By experiment, one obtains for Cu (atomisation enthalpy at 298 K, 298 K) a cohesive energy of 339 kJ/mol.